Reported measurements

ZnSe (3d, for Zn) | lab-measured | core-level binding energy 10.5 eV